{"formula": "Ce (3s, for Ce)", "source": "experimental", "core-level binding energy [eV]": 1435}
{"formula": "Tl (4p1/2, for Tl)", "source": "experimental", "core-level binding energy [eV]": 720.5}
{"formula": "CdTe ((-1-1-1) face, 4d, relative to valence band maximum, for Cd)", "source": "experimental", "core-level binding energy [eV]": 10.24}
{"formula": "TiO2 (amorphous, film, 1s, main deconvoluted peak, 8 nm thermal ALD film on Si, for O)", "source": "experimental", "core-level binding energy [eV]": 529.6}